Values from experiment

Y2O3 (film) by measurement -> breakdown field 5 MV/cm